When CdTe (listed as (light) hole mobility, 298 K) is measured, the hole mobility is 50 cm²/(V s).